compound & method & formation enthalpy [kcal/mol] \\
\hline
Cs2SeO4 (298 K) & experiment & -272 \\
GaAs (298 K) & experiment & -18 \\
LiI (Fm-3m, NaCl type, 298 K) & experiment & -65 \\
SiC (298 K) & experiment & -16 \\
K2Se(H2O)19 (298 K) & experiment & -1420 \\
AgBr (298 K) & experiment & -24 \\
HgO (298 K) & experiment & -21 \\
AlBr3(NH3)3 (298 K) & experiment & -253 \\
MoBr2 (298 K) & experiment & -62 \\
PbBr2 (298 K) & experiment & -66 \\
GeO2 (amorphous, 298 K) & experiment & -128 \\
SrO & experiment & -141 \\
CaSO4 (α, 298 K) & experiment & -340 \\
CdCO3 (298 K) & experiment & -179 \\
Mn3O4 & experiment & -325 \\
MoOCl2 (298 K) & experiment & -126 \\
NaF (villiaumite) & experiment & -137 \\
CsCl & experiment & -106 \\
Na2SiO3 (298 K) & experiment & -384 \\
SnBr2 (298 K) & experiment & -61 \\
NSe (298 K) & experiment & 42 \\
Li2SO4 (β, 298 K) & experiment & -343 \\
NH4HS (298 K) & experiment & -39 \\
CaSiO3 (β-wollastonite) & experiment & -391 \\